For Cs₃BAs₂, the bandgap is about 1.8 eV. For Cs₃Bi₂I₆Cl₃, $E_g$ = 2.07 eV. Cs₂Au₂Br₆ has a bandgap of 1.6 eV. Cs₂TiI₂Br₄'s bandgap is approximately 1.38 eV.